## MgCaAl(PO4)2(OH)(H2O)4 (overite, orthorhombic)
Measured results
unit cell: b = 18.75 Å

## Ba4Ti13O30 (orthorhombic)
Measured results
unit cell: a = 14.06 Å, b = 17.07 Å, c = 9.87 Å

## HoCuAl (P-62m, ZrNiAl type)
Measured results
unit cell: a = 7 Å, c = 4.01 Å

## TiRh3 (Pm-3m, AuCu3 type)
Measured results
unit cell: a = 3.82 Å